Values from experiment

As measured, CdCl2(H2O)2.5 (at 589 nm) is found to have a refractive index of 1.7. CdSe (at 800 nm, hexagonal, 6mm, along c) was studied experimentally, and its refractive index equals 2.7. HfO2 (at 589 nm, least principal value) was studied experimentally, and its refractive index equals 2. W (at 886 nm) was studied experimentally, and its refractive index equals 3.3. As measured, Cu3(IO3)6(H2O)2 (at 589 nm, least principal value) is found to have a refractive index of 1.9. As measured, SrAl12O19 (at 589 nm, in the basal plane) is found to have a refractive index of 1.7. As measured, K(UO2)(AsO4)(H2O)3 (at 589 nm, abernathyite, along c) is found to have a refractive index of 1.6. As measured, FeOHSO4(H2O)3 (at 589 nm, middle principal value) is found to have a refractive index of 1.6. FeSO4(H2O)7 (at 589 nm, monoclinic) was studied experimentally, and its refractive index equals 1.5. As measured, Rh(NH3)5Cl3 (Pnma, at 589 nm, orthorhombic, greatest principal value) is found to have a refractive index of 1.7. As measured, Al2O3 (R-3c, at 4000 nm, sapphire, in the basal plane, 298 K) is found to have a refractive index of 1.7. (NH4)5Fe3(SO4)6O(H2O)7 (P-1, at 589 nm, carlsonite, least principal value) was studied experimentally, and its refractive index equals 1.6. TiO2 (P42/mnm, at 266 nm, rutile, bulk, in the basal plane, 298 K) was studied experimentally, and its refractive index equals 2.4. CoCl2(H2O)2 (C2/m, at 589 nm, middle principal value) was studied experimentally, and its refractive index equals 1.7. Se (amorphous, infrared, 1-5 um) was studied experimentally, and its refractive index equals 2.5. As measured, AsS (P21/c, realgar, least principal value) is found to have a refractive index of 2.5. CsBr (at 365 nm, 300 K) was studied experimentally, and its refractive index equals 1.8. Ca2(SO4)(CO3)(H2O)4 (Pbcn, at 589 nm, rapidcreekite, middle principal value) was studied experimentally, and its refractive index equals 1.5. As measured, TlClO4 (at 589 nm, greatest principal value) is found to have a refractive index of 1.7. Al0.3Ga0.7As (at 898 nm, at 1.38 eV) was studied experimentally, and its refractive index equals 3.4. CeO2 (film, evaporated film) was studied experimentally, and its refractive index equals 2.1. MgSiO3 (at 589 nm, clinoenstatite, least principal value) was studied experimentally, and its refractive index equals 1.7. As measured, MnO(OH) (P21/c, at 589 nm, manganite, middle principal value) is found to have a refractive index of 2.2. As measured, Al2SiO5 (Pnma, at 589 nm, sillimanite, middle principal value) is found to have a refractive index of 1.7. MgO (Fm-3m, at 589 nm, periclase) was studied experimentally, and its refractive index equals 1.7. As measured, Na6TiH2Si6O18 (at 589 nm, kazakovite) is found to have a refractive index of 1.6. NaAl2Si3AlO10(OH)2 (at 589 nm, paragonite, middle principal value) was studied experimentally, and its refractive index equals 1.6. Ag (at 316 nm) was studied experimentally, and its refractive index equals 1.1. As measured, SbTaO4 (at 589 nm, stibiotantalite, least principal value) is found to have a refractive index of 2.4. Al7O3(BO3)(SiO4)3 (at 589 nm, dumortierite, middle principal value) was studied experimentally, and its refractive index equals 1.7. As measured, NaCaAlSi2O7 (at 589 nm, melilite, along c) is found to have a refractive index of 1.6. As measured, Na2AlSi3O8(OH) (at 589 nm, ussingite, biaxial crystal) is found to have a refractive index of 1.5.